For Na4SnSe4, the forbidden gap is 2.17 eV.

NaAl11O17 has a wider forbidden gap (6.0 eV) than Na2SrSnS4 (3.12 eV).

The forbidden gap of Na2Ga2GeS6 is 3.29 eV.